Experimental results

Task: give the experimental result for Fe0.2Ni0.8.
Answer: saturation moment per atom 1.04 μB

Q: What saturation moment per atom has been measured for Co3Sn2S2 (shandite)?
A: 0.13 μB.

Task: give the experimental result for PtMnSb (F-43m, C1b, slowly cooled from 850 C, ordered, 0 K).
Answer: saturation moment per atom 1.38 μB

Task: give the experimental result for NiFeAlO4 (spinel).
Answer: saturation moment per atom 0.0814 μB

Q: What saturation moment per atom has been measured for Dy (0 K)?
A: 10.2 μB.

Q: What saturation moment per atom has been measured for Co64V15Si6Al15 (martensite, spontaneous magnetization, 6 K)?
A: 0.278 μB.

Task: give the experimental result for CrTe.
Answer: saturation moment per atom 1.2 μB

Q: What saturation moment per atom has been measured for GdCo2 (Laves phase, crystalline, extrapolated to 0 K)?
A: 1.65 μB.

Task: give the experimental result for Ti0.97V0.03O2 (film, oxygen-deficient film, maximum achieved, strongly dependent on fabrication, 298 K).
Answer: saturation moment per atom 0.048 μB

Q: What saturation moment per atom has been measured for TbMn2 (Fd-3m, C15)?
A: 2.67 μB.

Task: give the experimental result for Co (hcp).
Answer: saturation moment per atom 1.72 μB

Q: What saturation moment per atom has been measured for Zn0.85V0.15O (film, 300 K)?
A: 0.038 μB.

Q: What saturation moment per atom has been measured for HoAl1.92Ni0.08?
A: 2.97 μB.

Q: What saturation moment per atom has been measured for HoOs2 (P63/mmc, C14)?
A: 2 μB.

Q: What saturation moment per atom has been measured for Ce0.97Co0.03O2 (film, 3% Co-doped CeO2 film, origin of ferromagnetism uncertain)?
A: 0.061 μB.

Task: give the experimental result for Mn4N (Pm-3m, ferromagnetic component, 4.2 K).
Answer: saturation moment per atom 0.234 μB

Task: give the experimental result for Bi2NiMnO6 (C2, ceramic, monoclinic double perovskite, 5 K).
Answer: saturation moment per atom 0.41 μB

Task: give the experimental result for Fe0.20Ni0.80 (cubic).
Answer: saturation moment per atom 1.02 μB

Q: What saturation moment per atom has been measured for Fe (Im-3m, bcc, low temperature, from saturation magnetisation)?
A: 2.22 μB.

Task: give the experimental result for PrNi.
Answer: saturation moment per atom 1.13 μB

Task: give the experimental result for Fe80P10B10 (amorphous).
Answer: saturation moment per atom 1.64 μB

Task: give the experimental result for NiMnF6 (4.2 K).
Answer: saturation moment per atom 0.569 μB

Q: What saturation moment per atom has been measured for Co2FeAl0.3Si0.7 (film, Heusler, epitaxial film)?
A: 1.23 μB.

Q: What saturation moment per atom has been measured for Li0.4Zn0.2Fe2.4O4?
A: 0.529 μB.

Q: What saturation moment per atom has been measured for Nd0.5Ca0.2Sr0.3MnO3 (low temperature, high-field data extrapolated to zero field)?
A: 0.46 μB.

Task: give the experimental result for Fe0.875Ru0.125 (extrapolated to 0 K).
Answer: saturation moment per atom 1.17 μB

Q: What saturation moment per atom has been measured for Nd2FeB3?
A: 0.467 μB.

Q: What saturation moment per atom has been measured for (Rh0.1Pd0.9)0.99Fe0.01 (Fm-3m, fcc, printed per Fe atom)?
A: 0.095 μB.

Task: give the experimental result for EuO (0 K).
Answer: saturation moment per atom 3.4 μB

Q: What saturation moment per atom has been measured for GdCo4B (4.2 K)?
A: 0.542 μB.

Q: What saturation moment per atom has been measured for Fe0.752Pt0.248 (extrapolated to 0 K)?
A: 2.23 μB.

Task: give the experimental result for ErCo11Ti (I4/mmm, ThMn12 type, 293 K).
Answer: saturation moment per atom 0.977 μB